Values from experiment

Fe1.05Te (unperturbed Fe1 sites far from excess Fe2, four-doublet fit, for Fe, 298 K) was studied experimentally, and its quadrupole splitting equals 0.177 mm/s. La0.75Ca0.25Mn0.98Fe0.02O3 (for Fe, 298 K) was studied experimentally, and its quadrupole splitting equals 0.18 mm/s. Fe(H2O)6(ClO4)2 (for Fe, 108 K) was studied experimentally, and its quadrupole splitting equals 3.4 mm/s. (NH4)2FeF5 (β, for Fe, 300 K) was studied experimentally, and its quadrupole splitting equals 1.157 mm/s. KFe3(SO4)2(OH)6 (R-3m, jarosite, major doublet (89%) of two-doublet fit, natural mineral, for Fe, 298 K) was studied experimentally, and its quadrupole splitting equals 1.28 mm/s. As measured, BaFe10.5Mn1.5O19 (powder, hexaferrite, 4f2 site, magnetic sextet, for Fe, 300 K) is found to have a quadrupole splitting of 0.2 mm/s. Fe2O(NO3)4 (for Fe, 77 K) was studied experimentally, and its quadrupole splitting equals 0.93 mm/s. Cu2NiSnS4 (for Sn) was studied experimentally, and its quadrupole splitting equals 0.9 mm/s. As measured, FeS2 (Pa-3, powder, pyrite, inclusions in alabandite ore, for Fe, 298 K) is found to have a quadrupole splitting of 0.632 mm/s. As measured, Lu2Fe14B (4c site, for Fe, 298 K) is found to have a quadrupole splitting of 0.12 mm/s. As measured, Sr0.7Nd0.3Fe9.7Co0.3O19 (P63/mmc, powder, magnetoplumbite, 4f1 site, nominal Fe-deficient composition, for Fe, 298 K) is found to have a quadrupole splitting of 0.13 mm/s. Fe2O3 (R-3c, α, for Fe) was studied experimentally, and its quadrupole splitting equals 0.44 mm/s. FeTiO3 (R-3, polycrystal, ilmenite, e2qQ/2, Fe2+ site, magnetically ordered state, for Fe, 5 K) was studied experimentally, and its quadrupole splitting equals 1.44 mm/s. FeNi2S4 (thiospinel, octahedral Fe2+, for Fe, 298 K) was studied experimentally, and its quadrupole splitting equals 0.54 mm/s. As measured, Ca3Fe2(SiO4)3 (Ia-3d, andradite, for Fe, 300 K) is found to have a quadrupole splitting of 0.6 mm/s. SnZn2O4 (for Sn) was studied experimentally, and its quadrupole splitting equals 0.75 mm/s. Fe2SiO4 (fayalite, paramagnetic; same for both Fe2+ sites, for Fe, 80 K) was studied experimentally, and its quadrupole splitting equals 3.05 mm/s. Ge (dilute 57Co/57Fe impurity in Ge, n- and p-type, for Fe, 298 K) was studied experimentally, and its quadrupole splitting equals 0.42 mm/s. Fe2O3 (R-3c, hematite, magnetically split sextet, printed negative; natural hematite in desert soil, for Fe) was studied experimentally, and its quadrupole splitting equals 0.25 mm/s. Cu0.5Co0.5Fe1.99La0.01O4 (Fd-3m, powder, spinel, A site, magnetic sextet, for Fe, 298 K) was studied experimentally, and its quadrupole splitting equals 0.0298 mm/s. As measured, Fe2SiO4 (fayalite, paramagnetic; one of two Fe2+ sites, M1 or M2 not identified, for Fe, 1000 K) is found to have a quadrupole splitting of 1.56 mm/s. As measured, GdCo1.4Fe2.6B (2c site, for Fe, 298 K) is found to have a quadrupole splitting of 0.85 mm/s. As measured, FeTe1.50 (powder, doublet II of two, for Fe, 298 K) is found to have a quadrupole splitting of 0.54 mm/s. NiFeF5(H2O)2 (Fe3+ site, for Fe, 77 K) was studied experimentally, and its quadrupole splitting equals 0.53 mm/s.